{"formula": "Sr2(MnO4)OH (hydroxyapatite type, for Mn, 298 K)", "source": "measured", "effective paramagnetic moment [μB]": 2.84}
{"formula": "HoCu2Si2 (for Ho)", "source": "measured", "effective paramagnetic moment [μB]": 10.3}
{"formula": "Cu0.99753Mn0.00247 (annealed, quenched-melt ingot, for Mn)", "source": "measured", "effective paramagnetic moment [μB]": 5}
{"formula": "PuSb (modified Curie-Weiss fit with constant term, not corrected for exchange, for Pu)", "source": "measured", "effective paramagnetic moment [μB]": 1.01}
{"formula": "HoB12 (polycrystal, Curie-Weiss fit, 90 to 1200 K, for Ho)", "source": "measured", "effective paramagnetic moment [μB]": 10.52}
{"formula": "TmBa2Cu3O7 (oxygen content 6+delta, for Tm)", "source": "measured", "effective paramagnetic moment [μB]": 7.8}
{"formula": "CrSO4(H2O)6 (for Cr, 300 K)", "source": "measured", "effective paramagnetic moment [μB]": 4.8}
{"formula": "ZrCl3 (approximate, strong antiferromagnetic interactions, for Zr)", "source": "measured", "effective paramagnetic moment [μB]": 0.4}
{"formula": "Pr0.9Ir4Sb10.2Sn1.8 (Im-3, filled skutterudite, for Pr, 100 to 200 K)", "source": "measured", "effective paramagnetic moment [μB]": 3.66}
{"formula": "Co2Ti (cubic Laves phase, modified Curie-Weiss law, for Co)", "source": "measured", "effective paramagnetic moment [μB]": 0.45}
{"formula": "Cs3CoBr5 (tetragonal, Cs3CoCl5 type, for Co, 298 K)", "source": "measured", "effective paramagnetic moment [μB]": 4.58}
{"formula": "CeRhSn (Fe2P type, for Ce)", "source": "measured", "effective paramagnetic moment [μB]": 2.56}
{"formula": "VI2 (value at the stated temperature, for V, 288 K)", "source": "measured", "effective paramagnetic moment [μB]": 3.21}
{"formula": "TbCo2Ge2 (for Tb)", "source": "measured", "effective paramagnetic moment [μB]": 10.3}
{"formula": "CsCrCl3 (at 290 K, reduced by antiferromagnetic chain coupling, for Cr, 290 K)", "source": "measured", "effective paramagnetic moment [μB]": 3.41}
{"formula": "CeZn (Pm-3m, cubic, for Ce)", "source": "measured", "effective paramagnetic moment [μB]": 2.3}